Experiments find that La0.64Ca0.36MnO3 (polycrystal, approximate) has a Curie temperature of 250 K. Experiment gives La0.5Ba0.5CoO3 (disordered perovskite) a Curie temperature of 177 K. Experiment gives Fe3Se4 a Curie temperature of 314 K. Experiments find that Sm3Fe24.0Cr5.0 (C2/m, powder) has a Curie temperature of 424 K. Experiment gives Ni50.6Mn28.1Ga21.3 (polycrystal, microfibres, vacuum-annealed, average composition with Mn gradient, on heating at 0.2 kOe) a Curie temperature of 365 K. Experiments find that Ni50Mn26.25Ga23.75 (polycrystal) has a Curie temperature of 376 K. Experiment gives Y3Fe5O12 (garnet) a Curie temperature of 560 K. Experiment gives GdCo10V2 (I4/mmm, ThMn12 type) a Curie temperature of 492 K. Experiments find that MnAs (on heating) has a Curie temperature of 318 K. Experiments find that Gd0.8Dy0.2Ni5 has a Curie temperature of 37.5 K. Experiments find that PuPt2 (Fd-3m, cubic Laves phase (MgCu2 type)) has a Curie temperature of 6 K. Experiments find that CeRu2Ge2 has a Curie temperature of 8 K. Experiments find that TlFe4Sb12 (Im-3, filled skutterudite) has a Curie temperature of 80 K. Experiment gives CeCuSi (P6/mmm, AlB2 type) a Curie temperature of 15.5 K. Experiments find that Cu0.5Fe0.5Cr2S2.5Se1.5 (Fd-3m, polycrystal, spinel, measured at 5 kOe) has a Curie temperature of 300 K. Experiment gives MnFeP0.5As0.2Si0.3 (on cooling, first-order transition with thermal hysteresis) a Curie temperature of 263 K.